| composition | transition pressure [GPa], measured |
|---|---|
| Sc (incommensurate host-guest tI10.6, to an unidentified structure, 298 K) | 104 |
| Si (orthorhombic, to primitive hexagonal structure) | 16 |
| Fe (α, to ε-hcp, under shock compression) | 13 |
| NaH (Fm-3m, NaCl type, to CsCl type) | 29 |